Laboratory data

In the laboratory, CaAl2Si2O8 (anorthite, 298 K) shows an elastic constant C46 of -1 GPa.
According to lab measurements, KAl3Si3O10(OH)2 (muscovite, 298 K) has an elastic constant C46 of 0.5 GPa.